Measured properties

compound	unit cell (lab-measured)
NH4ZnF3 (tetragonal, just below the 115 K structural transition)	a = 4.082 Å, c = 4.146 Å
GaSbO4 (powder, tetragonal)	a = 4.6 Å, c = 3.034 Å